Laboratory data

According to lab measurements, Ba7.96Ga16.25Sn29.37Sb0.38 (I-43m, type-VIII clathrate, Sn flux, 300 K) has a unit cell of a = 11.586 Å.
In the laboratory, ZrO2 (Fm-3m, cubic fluorite, extrapolated to 0 K) shows a unit cell of a = 5.09 Å.
According to lab measurements, TiS0.5Te1.5 has a unit cell of a = 3.674 Å, c = 6.387 Å.
According to lab measurements, Sr(Ga0.5Ta0.5)O3 (Pm-3m, cubic perovskite) has a unit cell of a = 3.949 Å.